[lab-measured] PbFe3(PO4)(SO4)(OH)6 (at 589 nm, corkite): refractive index = 1.9
[lab-measured] Mg3B2(OH)6(PO4)2(H2O)6 (at 589 nm, lueneburgite, middle principal value): refractive index = 1.5
[lab-measured] CaB2Si2O8 (at 535 nm, danburite, middle principal value): refractive index = 1.6
[lab-measured] CaMgSiO4 (Pnma, at 589 nm, monticellite (olivine type), synthetic, least principal value): refractive index = 1.6
[lab-measured] Be3Al2Si6O18 (at 589 nm, beryl, least principal value): refractive index = 1.6
[lab-measured] Ca3ZrSi2O9 (P21/c, at 589 nm, baghdadite, middle principal value): refractive index = 1.7
[lab-measured] CdTe (at 10600 nm): refractive index = 2.7
[lab-measured] K2ZrSi6O15 (at 589 nm, dalyite, triclinic, greatest principal value): refractive index = 1.6
[lab-measured] CdS (polycrystal, at 5000 nm, chemical vapour deposited): refractive index = 2.3
[lab-measured] KOH (at 589 nm, least principal value): refractive index = 1.5
[lab-measured] Zn2SiO4 (rhombohedral): refractive index = 1.7
[lab-measured] BaTiO3 (at 633 nm, along c): refractive index = 2.4
[lab-measured] Li(N2H5)BeF4 (at 1060 nm, along a, 298 K): refractive index = 1.4
[lab-measured] Er(BrO3)3(H2O)9 (at 589 nm, least principal value): refractive index = 1.6
[lab-measured] Fe2S4O15(H2O)9 (at 589 nm, rhomboclase, middle principal value): refractive index = 1.6
[lab-measured] ZnSe (at 1000 nm, cubic): refractive index = 2.5